formula & method & unit cell \\
\hline
NdNiO3 (film, epitaxial film under tensile substrate strain, gamma 91.36 deg, not implanted) & experiment & a = 5.402 Å, b = 5.402 Å, c = 7.73 Å \\
B4C & experiment & a = 5.6 Å, c = 12.07 Å \\
Tl (β, cI2) & experiment & a = 3.882 Å \\
Mn0.25Ti0.66O (Fd-3m, spinel type) & experiment & a = 8.65 Å \\
PuH3 (P63/mmc, PuH3 type, hexagonal) & experiment & a = 3.78 Å, c = 6.76 Å \\
AuZr2 (I4/mmm, C11b) & experiment & a = 3.28 Å, c = 11.6 Å \\
EuH2 (orthorhombic, 298 K) & experiment & a = 6.254 Å, b = 3.806 Å, c = 7.212 Å \\
Sc7As3 (I4/mcm, tetragonal) & experiment & a = 14.375 Å, c = 8.028 Å \\
Cs2PdBr6 (Fm-3m, K2PtCl6 type) & experiment & a = 10.64 Å \\
CaB3O3(OH)5(H2O) (meyerhofferite) & experiment & a = 6.63 Å, b = 8.35 Å, c = 6.46 Å \\
SrCo0.9Nb0.1O3 (tetragonal perovskite-related, oxygen-vacancy ordered, oxygen-deficient (3-delta)) & experiment & a = 3.878 Å, c = 7.799 Å \\
Cs0.9K0.1Cl (Fm-3m, NaCl type, 843 K) & experiment & a = 7.025 Å \\
FePO4 (powder, monoclinic) & experiment & a = 5.486 Å, b = 7.488 Å, c = 8.063 Å \\
GaN (P63mc, wurtzite) & experiment & a = 3.182 Å, c = 5.173 Å \\
LaNi5 (P6/mmm, CaCu5 type) & experiment & a = 5.02 Å, c = 3.988 Å \\
Na2S2O4 & experiment & a = 6.544 Å, b = 6.559 Å, c = 6.404 Å \\